| compound | activation energy of diffusion [eV], measured |
|---|---|
| Zr (Im-3m, β, for Zr, 1173 to 1773 K) | 1.2 |
| Cr (bcc, self-diffusion, for Cr) | 4.5 |